composition & method & unit cell \\
\hline
CaO (Fm-3m, NaCl type) & experiment & a = 4.802 Å \\
KTaO3 (perovskite, cubic or pseudocubic cell) & experiment & a = 3.99 Å \\
Zr0.842Ce0.158O2 (P42/nmc, tetragonal, fluorite-type non-primitive cell, 298 K) & experiment & a = 5.125 Å, c = 5.224 Å \\
(Mg0.74Fe0.26)2SiO4 (Fd-3m, spinel, natural grains in meteorite) & experiment & a = 8.113 Å \\